In the laboratory, ZrSiO4 (I41/amd, zircon, natural gem) shows a density of 4.68 g/cm³.
According to lab measurements, Tb (hcp) has a density of 8.234 g/cm³.
According to lab measurements, CuS (P63/mmc, covellite) has a density of 4.7 g/cm³.
According to lab measurements, SeO3 has a density of 3.44 g/cm³.
According to lab measurements, W (Im-3m, α, 77 K) has a density of 19.316 g/cm³.
In the laboratory, KAlP2O7 (monoclinic, calculated from X-ray cell) shows a density of 2.927 g/cm³.
In the laboratory, SiO2 (amorphous, flame-fused quartz (type II)) shows a density of 2.21 g/cm³.
In the laboratory, Cs (Im-3m, bcc, 293 K) shows a density of 1.93 g/cm³.
According to lab measurements, Pb2Ag3Sb3S8 (Cmme, diaphorite, specific gravity) has a density of 6.04 g/cm³.
According to lab measurements, Ag2S (298 K) has a density of 7.23 g/cm³.
According to lab measurements, Cu(NO3)2(H2O)3 has a density of 2.17 g/cm³.
According to lab measurements, LiOH (tetragonal) has a density of 1.45 g/cm³.
According to lab measurements, CaB3O4(OH)3(H2O) (colemanite, specific gravity of mineral) has a density of 2.42 g/cm³.
According to lab measurements, KAlSi3O8 (orthoclase, 293 K) has a density of 2.551 g/cm³.
According to lab measurements, Ag3Pb2Sb3S8 (diaphorite) has a density of 5.9 g/cm³.
In the laboratory, BaMg0.5Te0.5O3 (perovskite, from unit-cell volume) shows a density of 6.457 g/cm³.